Measured properties

When K0.4608Na0.4992Li0.04Nb0.85Ta0.15O3 (ceramic) is measured, the piezoelectric coefficient d33 is 186 pC/N.
Researchers measured Pb(Ti0.465Zr0.535)O3 (ceramic, near morphotropic phase boundary) and found that its piezoelectric coefficient d33 is 200 pC/N.
Researchers measured Ba0.94Ca0.06Ti0.9Sn0.1O3 (ceramic, rhombohedral-orthorhombic-tetragonal phase boundary, 298 K) and found that its piezoelectric coefficient d33 is 600 pC/N.
When PbNb2O6 (ceramic, poled, 298 K) is measured, the piezoelectric coefficient d33 is 85 pC/N.
Researchers measured Pb(Zn0.3333Nb0.6667)O3 (rhombohedral, poled along the measured direction, along [111]) and found that its piezoelectric coefficient d33 is 83 pC/N.